VC | lab-measured | linear thermal expansion coefficient 7.16 10⁻⁶/K
SiO2 (amorphous, film, thermally grown oxide, approximate value) | lab-measured | linear thermal expansion coefficient 0.5 10⁻⁶/K
ThGeO4 (I41/amd, β, zircon, along c, 293 to 1293 K) | lab-measured | linear thermal expansion coefficient 5 10⁻⁶/K
Te (along c, 450 K) | lab-measured | linear thermal expansion coefficient -2.69 10⁻⁶/K
ZrW2O8 (cubic α, 0.3 to 430 K) | lab-measured | linear thermal expansion coefficient -8.8 10⁻⁶/K
Pt (100 K) | lab-measured | linear thermal expansion coefficient 6.7 10⁻⁶/K
La (normal state, 4 K) | lab-measured | linear thermal expansion coefficient -0.036 10⁻⁶/K
C (P63/mmc, graphite, in the basal plane, 200 K) | lab-measured | linear thermal expansion coefficient -0.8 10⁻⁶/K
Fe (298 to 623 K) | lab-measured | linear thermal expansion coefficient 13.8 10⁻⁶/K
V (bcc, 273 to 373 K) | lab-measured | linear thermal expansion coefficient 8.3 10⁻⁶/K
CoFe2O4 (298 to 1073 K) | lab-measured | linear thermal expansion coefficient 12.1 10⁻⁶/K
Y2O3 (1273 K) | lab-measured | linear thermal expansion coefficient 8.3 10⁻⁶/K
Tl (P63/mmc, polycrystal, hcp, 500 K) | lab-measured | linear thermal expansion coefficient 34.7 10⁻⁶/K
Al2O3 (ceramic, 99.9% Al2O3, 73 to 298 K) | lab-measured | linear thermal expansion coefficient 3.4 10⁻⁶/K
FeBO3 (R-3c, powder, calcite type, in the basal plane, 673 to 873 K) | lab-measured | linear thermal expansion coefficient 8.0995 10⁻⁶/K
Al2O3 (alpha (corundum), along c, 1200 K) | lab-measured | linear thermal expansion coefficient 8.7 10⁻⁶/K